Laboratory data

Nb3Sn (representative value, 4.2 K) was studied experimentally, and its thermal conductivity equals 0.0005 W/(cm K).
As measured, Be (P63/mmc, hcp, 297 K) is found to have a thermal conductivity of 1.93 W/(cm K).
As measured, Cu2S (293.2 K) is found to have a thermal conductivity of 0.00418 W/(cm K).
C (Fd-3m, diamond, type IIa, 293 K) was studied experimentally, and its thermal conductivity equals 25 W/(cm K).
As measured, KCl (140 K) is found to have a thermal conductivity of 0.172 W/(cm K).
Fe (at least 99.9% pure, 800 K) was studied experimentally, and its thermal conductivity equals 0.433 W/(cm K).
Nb (293 K) was studied experimentally, and its thermal conductivity equals 0.55 W/(cm K).
Pd (Fm-3m, fcc) was studied experimentally, and its thermal conductivity equals 0.754 W/(cm K).